Laboratory data

Measurements on MgAl2O4 (Fd-3m, spinel, natural gemstone, printed as specific gravity) yield a density of 3.6 g/cm³.

By experiment, one obtains for K2Ca(SO4)2(H2O) (P21/m, syngenite, natural mineral, Sondershausen) a density of 2.579 g/cm³.